formula & method & unit cell \\
\hline
Sn1.32S (film, herzenbergite, made at 200 C, Pbnm setting) & experiment & a = 4.324 Å, b = 11.237 Å, c = 3.98 Å \\
Fe3(P2O7)2 (powder) & experiment & a = 12.64 Å, b = 8.353 Å, c = 9.742 Å \\
Pu0.9346Ga0.0654 (Fm-3m, delta) & experiment & a = 4.591 Å \\
Li0.8Mn0.2Cl1.2 (R-3m, powder, rhombohedral, hexagonal axes, 298 K) & experiment & a = 3.738 Å, c = 17.559 Å \\
Sr2ZnGe2OS6 (tetragonal) & experiment & c = 6.181 Å \\
Ce0.6Y0.4Co5 (degassed, hydrogen removed) & experiment & a = 4.924 Å, c = 3.986 Å \\
Ta2C & experiment & a = 3.097 Å, c = 4.94 Å \\
ThNiAl (P-62m, Fe2P type, along c) & experiment & c = 4.055 Å \\
TiO2 (P42/mnm, rutile, 918 K) & experiment & a = 4.618 Å, c = 2.979 Å \\
Cu2SnS3 (tetragonal) & experiment & a = 5.426 Å \\
Mg5Gd (β, fcc, equilibrium precipitate in aged Mg-Gd alloy) & experiment & a = 22.158 Å \\
YbNi4B (P6/mmm, 298 K) & experiment & a = 4.956 Å \\